- Sm2O3 (monoclinic): density (experimental) 7.68 g/cm³
- Pu5Rh4 (Pnma, directly measured, not X-ray density): density (experimental) 13.62 g/cm³
- HfN (fcc): density (experimental) 13.94 g/cm³
- Al (commercial purity, 99.6% Al): density (experimental) 2.703 g/cm³
- CaMgSi2O6 (C2/c, diopside, 298 K): density (experimental) 3.275 g/cm³
- SmN (cubic, theoretical (fully dense) density): density (experimental) 8.5 g/cm³
- Bi0.85Lu0.15FeO3 (ceramic, X-ray density, nominal composition, minor impurity phases present): density (experimental) 8.25 g/cm³
- ZnSe (F-43m, stilleite, calculated from X-ray cell): density (experimental) 5.267 g/cm³